composition	thermal conductivity (experimental) [W/(cm K)]
SiC (ceramic, hot pressed with aluminum densification aid, 373 K)	0.78
BeO (ceramic, 99 wt% BeO)	2.51
Th (Fm-3m, fcc, 298 K)	0.54
Cr (273 K)	0.948
GaN (film, 6.3e+16 carriers per cm³, n-type, HVPE film on sapphire (0001), 300 K)	1.82
SiC (F-43m, polycrystal, β, CVD, grain size about 0.05 um, approximate value, 1273 K)	0.1